Values from experiment

Experiments find that AgI has a formation enthalpy of -63.47 kJ/mol. Experiments find that NiOOH (298 K) has a formation enthalpy of -391.2 kJ/mol.